[experimental] TiO2 (298 K): standard entropy = 50.2 J/(mol K)
[experimental] LaSe (cubic, 298 K): standard entropy = 81.2 J/(mol K)
[experimental] P (α, 298 K): standard entropy = 41.09 J/(mol K)
[experimental] NaOH(H2O) (298 K): standard entropy = 100 J/(mol K)
[experimental] CuCl (298.15 K): standard entropy = 87.6 J/(mol K)
[experimental] GaCl3 (298 K): standard entropy = 135.14 J/(mol K)
[experimental] CuSO4(H2O)5 (298.15 K): standard entropy = 300 J/(mol K)
[experimental] Ca3(BO3)2 (R-3c, 298 K): standard entropy = 183.7 J/(mol K)
[experimental] CdSe (P63mc, wurtzite, 298 K): standard entropy = 80.3 J/(mol K)
[experimental] KMg3AlSi3O10(OH)2 (phlogopite, 298.15 K): standard entropy = 319.66 J/(mol K)
[experimental] Pt (298 K): standard entropy = 41.8 J/(mol K)
[experimental] Rh (Fm-3m, fcc, 298.15 K): standard entropy = 31.54 J/(mol K)
[experimental] ZnSO4 (zinkosite, 298.15 K): standard entropy = 110.46 J/(mol K)
[experimental] UB2 (298 K): standard entropy = 55.1 J/(mol K)
[experimental] AgI (298 K): standard entropy = 115.48 J/(mol K)
[experimental] FeAl2O4 (spinel, normal spinel, includes magnetic entropy, 298 K): standard entropy = 113.9 J/(mol K)